Researchers measured YbAlO3 (P63/mmc) and found that its unit cell is a = 3.625 Å, c = 10.5 Å.

When Cs2SnCl6 (Fm-3m, K2PtCl6 type (J1_1)) is measured, the unit cell is a = 10.37 Å.

Researchers measured FeSn2 (I4/mcm, CuAl2 type) and found that its unit cell is a = 6.533 Å, c = 5.321 Å.

Researchers measured PbCr2Se4 (hexagonal) and found that its unit cell is a = 22.327 Å.

When KMnYb3F12 (tetragonal) is measured, the unit cell is a = 8.068 Å, c = 11.412 Å.

Researchers measured MgSiO3 (orthorhombic) and found that its unit cell is a = 8.83 Å, b = 18.2 Å, c = 5.19 Å.

Researchers measured Ba4Sm7(Si12N23O)(BN3) and found that its unit cell is a = 12.16 Å, c = 5.428 Å.

When TaNi3 (TiCu3 type, orthorhombic) is measured, the unit cell is a = 5.11 Å.

When Bi4Ti2.6Cr0.4O12 (ceramic, layered perovskite, oxygen-deficient, O12-delta) is measured, the unit cell is a = 5.413 Å, b = 5.443 Å, c = 32.847 Å.

When LaP (cubic) is measured, the unit cell is a = 6.02 Å.

When KMgSO4Cl(H2O)2.75 (kainite) is measured, the unit cell is a = 19.76 Å, b = 16.26 Å, c = 9.57 Å.

When UO3 (η, orthorhombic) is measured, the unit cell is a = 7.511 Å, b = 5.466 Å, c = 5.224 Å.